Experimental results

B (enthalpy of atomization at 298 K, 298 K) | lab-measured | cohesive energy 582 kJ/mol
Na (atomisation enthalpy) | lab-measured | cohesive energy 107 kJ/mol
Te (heat of atomization) | lab-measured | cohesive energy 197 kJ/mol
Tb (enthalpy of atomisation at 298 K, 298 K) | lab-measured | cohesive energy 364 kJ/mol
Na (enthalpy of sublimation to atoms) | lab-measured | cohesive energy 108 kJ/mol
Ti (heat of atomization) | lab-measured | cohesive energy 469 kJ/mol
As (grey, trigonal, atomization enthalpy at 298 K, 298 K) | lab-measured | cohesive energy 288.7 kJ/mol
Mg (atomisation enthalpy at 298 K, from standard state, 298 K) | lab-measured | cohesive energy 146.4 kJ/mol
Ga (atomization enthalpy of standard state, 298 K) | lab-measured | cohesive energy 273.6 kJ/mol
As (heat of atomization) | lab-measured | cohesive energy 287 kJ/mol
Zn (standard enthalpy of atomization at 298 K, 298 K) | lab-measured | cohesive energy 130 kJ/mol
Mn (enthalpy of atomization at constant pressure, rounded to 2 significant figures) | lab-measured | cohesive energy 280 kJ/mol
Pb (Fm-3m, A1 (fcc), enthalpy of sublimation at 298 K, 298 K) | lab-measured | cohesive energy 195 kJ/mol
Cd (sublimation enthalpy at 298 K, 298 K) | lab-measured | cohesive energy 111.8 kJ/mol
Ge (enthalpy of atomization at 298 K, 298 K) | lab-measured | cohesive energy 377 kJ/mol
Mn (enthalpy of sublimation) | lab-measured | cohesive energy 281 kJ/mol